ZrCl4 (from polynomial fit against temperature, 298 K) was studied experimentally, and its heat capacity equals 119.84 J/(mol K).

B (amorphous, 298 K) was studied experimentally, and its heat capacity equals 11.3 J/(mol K).

As measured, SiO2 (coesite, 298 K) is found to have a heat capacity of 43.51 J/(mol K).

Sb2S3 (298 K) was studied experimentally, and its heat capacity equals 119.87 J/(mol K).

As measured, Si (293 K) is found to have a heat capacity of 19.1 J/(mol K).

As measured, Mg (P63/mmc, hcp, 293 K) is found to have a heat capacity of 24.9 J/(mol K).

Cu2S (mean over 0-100 C, 273 to 373 K) was studied experimentally, and its heat capacity equals 80.7 J/(mol K).

As measured, Sb2O4 (Pna21, 298 K) is found to have a heat capacity of 114.6 J/(mol K).